Experimental results

SiO2 (amorphous, at 5000 nm) was studied experimentally, and its refractive index equals 1.3.
As measured, SiO (film, at 550 nm) is found to have a refractive index of 1.9.
SeTe (film, at 550 nm) was studied experimentally, and its refractive index equals 2.8.
As measured, TiO2 (I41/amd, at 589 nm, anatase, along c) is found to have a refractive index of 2.5.
As measured, Cs2Mn(SO4)2(H2O)6 (at 434 nm, middle principal value) is found to have a refractive index of 1.5.
As measured, Mg2SiO4 (at 589 nm, forsterite, least principal value) is found to have a refractive index of 1.6.
As measured, KZr2(PO4)3 (at 589 nm, greatest principal value) is found to have a refractive index of 1.7.
Sn (at 431 nm) was studied experimentally, and its refractive index equals 0.96.
As measured, MgPt(CN)4(H2O)7 (at 656 nm, tetragonal, in the basal plane) is found to have a refractive index of 1.6.
GaP was studied experimentally, and its refractive index equals 2.9.
As2Se3 (amorphous, film, at 632.8 nm, 250 nm film) was studied experimentally, and its refractive index equals 3.2.
Al (at 450 nm) was studied experimentally, and its refractive index equals 0.49.
Ag (at 395 nm, bulk sample) was studied experimentally, and its refractive index equals 0.16.
As measured, Mg3Si4O10(OH)2 (powder, talc, average over orientations) is found to have a refractive index of 1.6.
Y2(SO4)3(H2O)8 (at 589 nm) was studied experimentally, and its refractive index equals 1.5.
AgNO3 (at 589 nm, orthorhombic, least principal value) was studied experimentally, and its refractive index equals 1.7.
Ce2(SO4)3(H2O)4 (P21/c, at 589 nm, monoclinic, least principal value) was studied experimentally, and its refractive index equals 1.6.
As measured, Be3Al2Si6O18 (at 589 nm, beryl, mean index, emerald variety) is found to have a refractive index of 1.6.
As measured, Al2O3 (film, at 1500 nm, indicative, varies with preparation) is found to have a refractive index of 1.7.
CaAl2Si2O8 (at 589 nm, biaxial negative form, least principal value) was studied experimentally, and its refractive index equals 1.6.
As measured, Dy2O3 (film, at 550 nm, deposited at 350 C) is found to have a refractive index of 1.9.
As measured, ZnO (P63mc, at 600 nm, wurtzite, along c) is found to have a refractive index of 2.
As measured, Al2O3 (at 589 nm, corundum, synthetic Verneuil crystal) is found to have a refractive index of 1.8.
Ca4Al6Si6O24CO3 (at 589 nm, meionite (scapolite group), in the basal plane) was studied experimentally, and its refractive index equals 1.6.